- Mo: linear thermal expansion coefficient (measured) 5.5 10⁻⁶/K
- Pu (average over crystal axes, 440 K): linear thermal expansion coefficient (measured) 41.3 10⁻⁶/K
- ScVO4 (I41/amd, zircon, along a, 293 to 1473 K): linear thermal expansion coefficient (measured) 4.05 10⁻⁶/K
- MgO (ceramic, 293 to 973 K): linear thermal expansion coefficient (measured) 13.4 10⁻⁶/K
- Ti5Si3 (along a): linear thermal expansion coefficient (measured) 6.11 10⁻⁶/K
- AlN (hexagonal, in the basal plane): linear thermal expansion coefficient (measured) 5.3 10⁻⁶/K
- AgI: linear thermal expansion coefficient (measured) -2.5 10⁻⁶/K
- Cu (engineering-grade copper, 293 to 573 K): linear thermal expansion coefficient (measured) 17.6 10⁻⁶/K
- Ce0.5La0.5O1.75 (Fm-3m, fluorite, 293 to 1473 K): linear thermal expansion coefficient (measured) 10.48 10⁻⁶/K
- Cu (electrolytic conductor grade): linear thermal expansion coefficient (measured) 17 10⁻⁶/K
- Zn (P63/mmc, polycrystal, hcp, 293 to 473 K): linear thermal expansion coefficient (measured) 33 10⁻⁶/K
- Co (α, 500 K): linear thermal expansion coefficient (measured) 14.2 10⁻⁶/K